Experimental results

- SrHfO3 (film, 59 nm thick film): static permittivity (lab-measured) 21
- CaCO3 (at 200 kHz, 291 K): static permittivity (lab-measured) 9.15
- Pb(Zn0.3333Nb0.6667)0.955Ti0.045O3 (poled, free (constant stress), along [001]): static permittivity (lab-measured) 5200
- ZrO2 (cubic): static permittivity (lab-measured) 29.3
- Ge (Fd-3m, diamond): static permittivity (lab-measured) 15.7
- BaZr0.20Ti0.80O3 (film, perovskite, zero bias field, polycrystalline PLD film on Pt/Ti/SiO2/Si): static permittivity (lab-measured) 641
- Pb0.85Ca0.09Sr0.06Ti0.94Fe0.06O3 (ceramic, poled at 6 kV/mm, constant stress, along poling axis, along c): static permittivity (lab-measured) 175
- CdSe (unclamped, at 10 kHz, in the basal plane, 298 K): static permittivity (lab-measured) 9.7
- BaTiO3 (clamped, constant strain, along a): static permittivity (lab-measured) 1970
- CaLi0.3Nb0.6Zr0.1O3 (ceramic, microwave frequency, oxygen-deficient): static permittivity (lab-measured) 30
- PbZr0.47Ti0.53O3 (film, perovskite, sputtered film): static permittivity (lab-measured) 654
- Bi0.5Na0.35K0.1Li0.05TiO3 (ceramic, poled, free (constant stress), eps33): static permittivity (lab-measured) 1190
- Nd2O3 (at 0.5 to 1.5 MHz, 293 K): static permittivity (lab-measured) 19.7
- BaTi3Nb4O17 (ceramic, at 4 GHz): static permittivity (lab-measured) 56
- Ba2NaNb5O15 (constant strain (clamped), along c, 298 K): static permittivity (lab-measured) 33
- HfO2 (film, approximate, capacitor film): static permittivity (lab-measured) 24
- ZnTa2O6 (ceramic, at 8.5 GHz): static permittivity (lab-measured) 33.7
- Sr(Ni0.5W0.5)O3 (ceramic, at 8.4 GHz): static permittivity (lab-measured) 18.3
- NH4H2PO4 (tetragonal (-42m), in the basal plane): static permittivity (lab-measured) 57
- MgO (ceramic, at 1 MHz, weak field, 298 K): static permittivity (lab-measured) 8.2
- H2O (ice, low-frequency limit, along c, 273 K): static permittivity (lab-measured) 91
- SnTe (rock salt, 300 K): static permittivity (lab-measured) 1200
- Bi3.25La0.75Ti3O12 (ceramic, at 100 kHz): static permittivity (lab-measured) 147
- Ba2NaNb5O15 (unclamped, along b, 296 K): static permittivity (lab-measured) 247
- AlN (film, clamped, eps33, epitaxial MOCVD on sapphire): static permittivity (lab-measured) 9.5
- MgTiO3 (ceramic, microwave frequency, sintered at 1350 C, slow cooled): static permittivity (lab-measured) 16.5
- C (Fd-3m, diamond): static permittivity (lab-measured) 5.58
- BaHf0.5Ti0.5O3 (amorphous, film, at 100 kHz, as deposited at 400 C, approximate): static permittivity (lab-measured) 18
- LiTaO3 (unclamped (constant stress), along a, 298 K): static permittivity (lab-measured) 53
- Ba0.75Sr0.25Nb2O6 (P4bm, 298 K): static permittivity (lab-measured) 118
- (Pb0.30Ca0.70)(Ca0.33Nb0.67)O3 (ceramic, perovskite, microwave frequency, over 94% dense): static permittivity (lab-measured) 47.05
- SiO2 (amorphous, fused silica, 293 K): static permittivity (lab-measured) 3.7